Experimental results

Au (from cV/beta extrapolated to 0 K) | lab-measured | Grüneisen parameter 3.04
Ce (Fm-3m, γ, fcc, 298 K) | lab-measured | Grüneisen parameter 0.51
MgO (Fm-3m, polycrystal, periclase, 307.6 K) | lab-measured | Grüneisen parameter 1.62
SiO2 (coesite) | lab-measured | Grüneisen parameter 0.41
Mg2SiO4 (forsterite, principal value, approximate, along a, 300 K) | lab-measured | Grüneisen parameter 1.2
TlBr (Pm-3m, CsCl type, 298 K) | lab-measured | Grüneisen parameter 2.391
Te (trigonal, 298 K) | lab-measured | Grüneisen parameter 0.83
Ge | lab-measured | Grüneisen parameter 0.56
Mn (cubic, 293 K) | lab-measured | Grüneisen parameter 2.5
KI (derived from expansion, compressibility and heat capacity) | lab-measured | Grüneisen parameter 1.63
RbBr (298 K) | lab-measured | Grüneisen parameter 1.37
SiO2 (C2/c, coesite, 298 K) | lab-measured | Grüneisen parameter 0.412
Rb | lab-measured | Grüneisen parameter 1.06
Cu (polycrystal, lattice part, low-temperature limit) | lab-measured | Grüneisen parameter 1.69
Mg (from measured expansion, compressibility, heat capacity, 298 K) | lab-measured | Grüneisen parameter 1.51
K | lab-measured | Grüneisen parameter 1.35
PbMoO4 (Hill average from single-crystal elastic constants, 298 K) | lab-measured | Grüneisen parameter 1.362
Mo (from measured expansion, compressibility, heat capacity, 298 K) | lab-measured | Grüneisen parameter 1.57
BAs (F-43m, zincblende) | lab-measured | Grüneisen parameter 0.82
Kr (Fm-3m, fcc) | lab-measured | Grüneisen parameter 2.84
CsCl (Pm-3m, CsCl type, 298 K) | lab-measured | Grüneisen parameter 2.03
CaF2 (high-temperature value) | lab-measured | Grüneisen parameter 1.89
Ti | lab-measured | Grüneisen parameter 1.3
Mg (hexagonal) | lab-measured | Grüneisen parameter 1.71
Ag (heat capacity taken from Debye model, 298 K) | lab-measured | Grüneisen parameter 2.65
Be | lab-measured | Grüneisen parameter 1.17
NaCl (Fm-3m, rocksalt, low-temperature limit) | lab-measured | Grüneisen parameter 1.06
Li (bcc) | lab-measured | Grüneisen parameter 0.9
MgO (Fm-3m, NaCl structure, thermodynamic) | lab-measured | Grüneisen parameter 1.54
Ir (close-packed) | lab-measured | Grüneisen parameter 2.4
SrTiO3 (Pm-3m, perovskite, cubic, 298 K) | lab-measured | Grüneisen parameter 1.627
HgSe (high-temperature value) | lab-measured | Grüneisen parameter 0.17